PbGa2S4 is a semiconductor whose forbidden gap is 2.38 eV. The forbidden gap in lanthanum sulfide (La2S3) amounts to approximately 2.8 eV. How wide is the forbidden gap in copper magnesium tin sulfide (Cu2MgSnS4)? It's around 1.6 eV. For indium(II) sulfide (InS), the forbidden gap is around 1.9 eV.